Laboratory data

Q: What nanoindentation hardness has been measured for Si (50 mN load)?
A: 11.9 GPa.

Q: What nanoindentation hardness has been measured for TiB2 (film)?
A: 31 GPa.